Reported measurements

Measurements on CaO (Fm-3m, lime, adiabatic) yield a bulk modulus of 105.9 GPa.
By experiment, one obtains for KCl (adiabatic, 800 K) a bulk modulus of 13.6 GPa.
Measurements on H2O (ice, 257 K) yield a bulk modulus of 8.9 GPa.
By experiment, one obtains for Pr (P63/mmc, α, double close-packed hexagonal, 300 K) a bulk modulus of 28.9 GPa.
Measurements on NaF (Fm-3m, rocksalt, isothermal, from compiled elastic constants, 298 K) yield a bulk modulus of 46.55 GPa.
By experiment, one obtains for Ge (powder, equation-of-state fit) a bulk modulus of 77 GPa.
Measurements on Co yield a bulk modulus of 183 GPa.
By experiment, one obtains for C (polycrystal, diamond, isotropic aggregate, averaged from measured single-crystal elastic constants, 300 K) a bulk modulus of 442 GPa.